| Crystal | $E_g$ (eV) |
|---|---|
| tin(IV) oxide (SnO₂) | 3.6 |
| K0.3MoO3 | 0.15 |